When WB (Cmcm, β, orthorhombic Bf CrB-type) is measured, the Young's modulus is 608 GPa.